{"formula": "Ga0.96Mn0.04As (film, approximate, as-grown, about 50% compensated by defects)", "source": "lab-measured", "Curie temperature [K]": 40}
{"formula": "NpAl2 (Fd-3m, MgCu2 type)", "source": "lab-measured", "Curie temperature [K]": 61}
{"formula": "CsFeF3 (6H hexagonal perovskite)", "source": "lab-measured", "Curie temperature [K]": 60}
{"formula": "Ga0.92Mn0.08As (film, annealed 25 nm layer, nominal 8% Mn)", "source": "lab-measured", "Curie temperature [K]": 173}
{"formula": "TbRh4B4 (P42/nmc, CeCo4B4 type)", "source": "lab-measured", "Curie temperature [K]": 7.4}
{"formula": "Co64V15Si5Al16 (Fm-3m, L2_1 parent phase)", "source": "lab-measured", "Curie temperature [K]": 202}
{"formula": "Ni0.36Fe0.54Mn0.1", "source": "lab-measured", "Curie temperature [K]": 396}
{"formula": "MnFe0.83Ni0.12P0.51Si0.45B0.04 (P-62m, polycrystal, Fe2P type, first-order transition, in 1 T field)", "source": "lab-measured", "Curie temperature [K]": 265}